{"formula": "Mn3O4 (tetragonal, 293 K)", "source": "experimental", "formation enthalpy [kJ/mol]": -1390}
{"formula": "PbSiO3 (α, 298 K)", "source": "experimental", "formation enthalpy [kJ/mol]": -1150}
{"formula": "S (monoclinic, 298 K)", "source": "experimental", "formation enthalpy [kJ/mol]": 0.33}
{"formula": "SbI3 (298 K)", "source": "experimental", "formation enthalpy [kJ/mol]": -100}
{"formula": "CuSO4(H2O)5 (chalcanthite, 298 K)", "source": "experimental", "formation enthalpy [kJ/mol]": -2280}
{"formula": "NiCr2O4 (298 K)", "source": "experimental", "formation enthalpy [kJ/mol]": -1390}
{"formula": "HgO (powder, yellow, finely divided precipitate)", "source": "experimental", "formation enthalpy [kJ/mol]": -91}
{"formula": "Al9Co2", "source": "experimental", "formation enthalpy [kJ/mol]": -330}
{"formula": "KOH (orthorhombic)", "source": "experimental", "formation enthalpy [kJ/mol]": -425}
{"formula": "Sb4O6 (cubic, 298 K)", "source": "experimental", "formation enthalpy [kJ/mol]": -1440}
{"formula": "Cu2O (cubic, 298 K)", "source": "experimental", "formation enthalpy [kJ/mol]": -173}
{"formula": "MnSi (cubic, 298 K)", "source": "experimental", "formation enthalpy [kJ/mol]": -65}
{"formula": "CsO2 (298 K)", "source": "experimental", "formation enthalpy [kJ/mol]": -290}
{"formula": "NiF2 (298 K)", "source": "experimental", "formation enthalpy [kJ/mol]": -661}
{"formula": "LiBH4 (orthorhombic)", "source": "experimental", "formation enthalpy [kJ/mol]": -191}
{"formula": "ZrF4 (298 K)", "source": "experimental", "formation enthalpy [kJ/mol]": -1910}
{"formula": "FeCl2(NH3)6 (298 K)", "source": "experimental", "formation enthalpy [kJ/mol]": -995}
{"formula": "Ag0.84Sn1.16Se2 (298 K)", "source": "experimental", "formation enthalpy [kJ/mol]": -152}
{"formula": "K2Si4O9 (298 K)", "source": "experimental", "formation enthalpy [kJ/mol]": -4320}
{"formula": "Sm2Se3O9 (298 K)", "source": "experimental", "formation enthalpy [kJ/mol]": -2920}
{"formula": "PbSeO4 (298.15 K)", "source": "experimental", "formation enthalpy [kJ/mol]": -607}
{"formula": "PbO (Pbcm, massicot, 298.15 K)", "source": "experimental", "formation enthalpy [kJ/mol]": -217}
{"formula": "FeBr3 (FeCl3 type)", "source": "experimental", "formation enthalpy [kJ/mol]": -265}
{"formula": "CaF2 (fluorite, 298.15 K)", "source": "experimental", "formation enthalpy [kJ/mol]": -1230}